Experimental results

Experiment gives CdF2 (Fm-3m, fluorite, 300 K) an elastic constant C12 of 66.74 GPa. Experiment gives NaCl (750 K) an elastic constant C12 of 12.9 GPa. Experiments find that Ti0.728Nb0.2286Zr0.0209Ta0.0069O0.0156 (Im-3m, β (bcc), composition converted from wt%) has an elastic constant C12 of 90 GPa. Experiment gives RbF (300 K) an elastic constant C12 of 13.95 GPa. Experiments find that H2O (ice I, 257 K) has an elastic constant C12 of 6.5 GPa. Experiments find that LiIO3 (α, hexagonal) has an elastic constant C12 of 31.9 GPa. Experiment gives Mo an elastic constant C12 of 163 GPa. Experiments find that Al (Fm-3m, fcc, adiabatic, 300 K) has an elastic constant C12 of 60.35 GPa.